Experimental results

formula, source, electron mobility [cm²/(V s)]
"Bi2S3 (polycrystal, 3.5e+19 carriers per cm³, n-type, doped with 1.0 mol% PbBr2, Hall, 298 K)", measured, 13.9
"GaN (film, MOCVD on low-temperature GaN buffer, Hall, 70 K)", measured, 3000
"InP (film, 1.1e+14 carriers per cm³, vapour-phase epitaxy, 300 K)", measured, 6000
"TiO2 (I41/amd, anatase, slightly nonstoichiometric)", measured, 40
Te, measured, 900
"InSb (F-43m, zincblende, Hall, 300 K)", measured, 65000
"InN (film, 4e+19 carriers per cm³, low-pressure MOVPE, 298 K)", measured, 300
"PrB4 (ceramic, 1.6e+22 carriers per cm³, single-band analysis, corrected for porosity, Hall, 293 K)", measured, 9.7
ZnO (298 K), measured, 85
Ga2O3 (β), measured, 150
"Zn0.5Mg0.5Ga2O4 (spinel, n-type, melt-grown, approximate, Hall)", measured, 10
"GaAs (film, 1.9e+15 carriers per cm³, n-type, Ge-doped epitaxial layer, 77 K)", measured, 30000
"Al0.2Ga0.8Sb (film, 2.3e+17 carriers per cm³, n-type, Te-doped, in the dark, Hall, 77 K)", measured, 876
CdS (298 K), measured, 200
"ZnS (zincblende, 300 K)", measured, 235
"GaAs (F-43m, zincblende, approximate, doping below 1e15 cm-3, 300 K)", measured, 8000
"ZnO (film, polycrystalline film about 300 nm thick on n-type Si)", measured, 0.246
"CdGeP2 (1e+15 carriers per cm³, n-type, approximate value)", measured, 100
"CdTe (pure material, phonon-limited, 300 K)", measured, 1050
"CdS (film, 1e+17 carriers per cm³, hexagonal, sprayed polycrystalline columnar film, typical value)", measured, 3
"Ga0.27In0.73P0.40As0.60 (F-43m, zincblende, donor concentration 1e16 cm-3, 300 K)", measured, 6300
"Si (amorphous, film, hydrogenated (a-Si1-xGex:H), glow discharge, drift, 300 K)", measured, 1.5
"SnO2 (1e+17 carriers per cm³, Hall, 298 K)", measured, 240
"GaAs (1e+17 carriers per cm³, at 1e17 cm-3 doping)", measured, 4300